Values from experiment

compound, source, core-level binding energy [eV]
"Tm2O3 (4p3/2, for Tm)", experimental, 337
"ZrO2 (film, 1s, surface oxide on Zr-C coating with 21 at.% C, for O, 298 K)", experimental, 530.5
"Th (5d5/2, for Th)", experimental, 85
"Tl2Ba2Ca2Cu3O10 (Tl-2223, O 1s, lattice oxygen, scraped in situ, for O)", experimental, 528.8
"Ir (4f5/2, for Ir)", experimental, 63.8
"Na2S (2p, for S)", experimental, 162
"Si ((111) face, 2p3/2, relative to Fermi level, from doublet fit, for Si)", experimental, 99.7
"Sb2O5 (film, Sb 3d3/2, surface oxide on InSb, C 1s at 284.8 eV, for Sb)", experimental, 540.3
"K2Ni(CN)4 (3p, for Ni)", experimental, 68
"PdCl2 (Pd 3d5/2, C 1s reference 285.0 eV, for Pd)", experimental, 338.1
"In2Se3 (3d5/2, for In)", experimental, 444.9
"Nd(IO3)3 (3d3/2, relative to vacuum level, for Nd)", experimental, 1013.4